The bandgap is 3.7 eV in MgTiO3, against 2.7 eV in CeTi2O6. How wide is the bandgap in MgTi2O5? It's 3.6 eV. How wide is the bandgap in Na2Ti6O13? It's approximately 3.5 eV.